Reported measurements

In the laboratory, Re (3d5/2, for Re) shows a core-level binding energy of 1883 eV. According to lab measurements, Pb (5s, for Pb) has a core-level binding energy of 147 eV. In the laboratory, Tb4O7 (3d5/2, for Tb) shows a core-level binding energy of 1244.1 eV. In the laboratory, KBr (2p3/2, for K) shows a core-level binding energy of 293.2 eV. In the laboratory, FePO4 (O 1s, C 1s reference 285 eV, for O) shows a core-level binding energy of 531.7 eV. In the laboratory, CuCl (film, γ, Cl 2p3/2, Ar-sputtered, 1000 ALD cycles, for Cl) shows a core-level binding energy of 199.1 eV. According to lab measurements, TiO2 (film, 1s, oxide layer on H3PO4+H2O2-treated Ti, for O) has a core-level binding energy of 530.1 eV. According to lab measurements, Tl (5d5/2, for Tl) has a core-level binding energy of 12.3 eV.